Values from experiment

SiN1.1H0.66 (amorphous, film, hydrogenated PECVD film, 24.0 at.% H, Tauc plot, 298 K) by measurement -> optical gap 3.8 eV
LiF (mostly optical data, may exceed electronic gap) by measurement -> optical gap 12.0 eV
SnS2 (film, direct, chemical bath deposited) by measurement -> optical gap 2.4 eV
As2Te3 (amorphous, Tauc extrapolation, quadratic law, optical absorption, 298 K) by measurement -> optical gap 0.8 eV
As0.83P0.17 (black phosphorus structure (orthorhombic), approximate value, infrared absorption spectroscopy) by measurement -> optical gap 0.1 eV
AgGaGeS2Se2 (200 K) by measurement -> optical gap 2.4 eV
GaN0.04As0.24P0.72 (film, epitaxial layer on GaP, optical absorption) by measurement -> optical gap 1.8 eV
AlN (film, principal absorption edge, optical absorption, 298 K) by measurement -> optical gap 6.2 eV
VO2 (M1, insulating phase, below 340 K transition) by measurement -> optical gap 0.6 eV
As2Se0.6Te2.4 (amorphous, optical absorption edge) by measurement -> optical gap 0.8 eV
MoO3 (film, CVD, annealed at 400 C, crystallised, indirect allowed extrapolation, spectroscopic ellipsometry) by measurement -> optical gap 2.9 eV
AgInGeSe4 (298 K) by measurement -> optical gap 1.6 eV